B4Ru4Y is metallic, so its bandgap is 0 eV.

RuTi is a metal, with no bandgap.

RuBi3 is metallic, so its bandgap is 0 eV.

Rh2Sr is a metal, with no bandgap.